Laboratory data

When KCl (calculated from measured elastic constants, elastic) is measured, the Debye temperature is 246 K.